{"formula": "Hg0.784Cd0.216Te (film, acceptor, for Hg vacancy)", "source": "experimental", "defect level above the valence band [meV]": 12}
{"formula": "ZnSe (acceptor, for Cu)", "source": "experimental", "defect level above the valence band [meV]": 650}
{"formula": "GaAs (acceptor, for Mn, 28 K)", "source": "experimental", "defect level above the valence band [meV]": 113.1}
{"formula": "Si (A+ state of acceptor, binding of second hole (+/0), for Ga)", "source": "experimental", "defect level above the valence band [meV]": 1.8}